Y0.05Ce0.95Cr0.96B4.04 (298 K) | experimental | unit cell a = 5.968 Å, b = 11.544 Å, c = 3.536 Å
SrPb3 (tetragonally distorted L1_2) | experimental | unit cell a = 4.97 Å, c = 5.04 Å
LiC12 (P6/mmm, second-stage graphite intercalation compound) | experimental | unit cell a = 4.288 Å, c = 7.065 Å
NH4ZnBP2O8 (triclinic) | experimental | unit cell a = 7.437 Å, b = 7.612 Å, c = 7.85 Å
Nb (Im-3m, bcc, hydrogen free, 293 K) | experimental | unit cell a = 3.301 Å
Al6(BO3)5F3 (P63/m, jeremejevite) | experimental | unit cell a = 8.59 Å, c = 8.19 Å
ErCl3(H2O)6 (298 K) | experimental | unit cell a = 9.57 Å
Gd3C (Fe4N type) | experimental | unit cell a = 5.126 Å
LaOCl (P4/nmm, powder, PbFCl type, 301 K) | experimental | unit cell a = 4.121 Å, c = 6.88 Å
Pb(Fe3(SO4)2(OH)6)2 (R-3m, plumbojarosite) | experimental | unit cell a = 7.305 Å, c = 33.675 Å
Mn5SiB2 (I4/mcm, Cr5B3 type) | experimental | unit cell a = 5.61 Å, c = 10.44 Å
GdOOH (P-421m, tetragonal) | experimental | unit cell a = 5.656 Å, c = 5.552 Å
PtSb (hexagonal) | experimental | unit cell a = 4.138 Å, c = 5.471 Å
Na2Al2Si3O10(H2O)2 (natrolite, 419 K) | experimental | unit cell a = 18.43 Å, b = 18.71 Å
Tl2Pt3SnS6 (hexagonal) | experimental | unit cell a = 12.35 Å, c = 17.96 Å
Tl2SnTe5 (tetragonal, 298 K) | experimental | unit cell a = 8.306 Å, c = 15.161 Å